Laboratory data

- NaAlO2 (R-3m, α-NaFeO2 type, high-pressure form, synthesised at 110 kbar and 900 C): density (experimental) 3.6 g/cm³
- LiF (theoretical density): density (experimental) 2.6 g/cm³